## ThSiO4 (P21/c, huttonite (monazite group), natural mineral)
Measured results
density: 7.1 g/cm³